The energy gap is 0 eV for Co2MnSi and 2.2 eV for KSmGeSe4.